Laboratory data

In the laboratory, W (99.99+% pure, 300 K) shows a thermal conductivity of 1.8 W/(cm K).
In the laboratory, ZrO2 (ceramic, 8-10% porosity, slip-cast and fired, 1283.2 K) shows a thermal conductivity of 0.02 W/(cm K).
According to lab measurements, Si (approximate value) has a thermal conductivity of 1.5 W/(cm K).
According to lab measurements, C (diamond, type I, 100 K) has a thermal conductivity of 30 W/(cm K).
In the laboratory, Ge (pure n-type, along [100], 278 K) shows a thermal conductivity of 0.61 W/(cm K).
According to lab measurements, FeSi2 (β, p-type, Al-doped, 300 K) has a thermal conductivity of 0.08 W/(cm K).
According to lab measurements, Al (at least 99.9% pure, 800 K) has a thermal conductivity of 2.2 W/(cm K).
According to lab measurements, Al2O3 (ceramic, 300 K) has a thermal conductivity of 0.37 W/(cm K).
In the laboratory, CeO2 (ceramic, sintered, about 6.87 g/cm3, 0.2 wt% Zr, 0.1 wt% Ca, 2005.9 K) shows a thermal conductivity of 0.0076 W/(cm K).
According to lab measurements, BaTiO3 (405.2 K) has a thermal conductivity of 0.042 W/(cm K).
According to lab measurements, Mg (700 K) has a thermal conductivity of 1.5 W/(cm K).
In the laboratory, TaGe2 shows a thermal conductivity of 0.35 W/(cm K).
According to lab measurements, Pb (273 K) has a thermal conductivity of 0.38 W/(cm K).
In the laboratory, Si (p-type, 4.2e14 cm-3 B, peak value, sample 2M, 25 K) shows a thermal conductivity of 43 W/(cm K).
According to lab measurements, NbC (face-centred cubic) has a thermal conductivity of 0.14 W/(cm K).
In the laboratory, Dy (polycrystal, provisional value, 273.2 K) shows a thermal conductivity of 0.1 W/(cm K).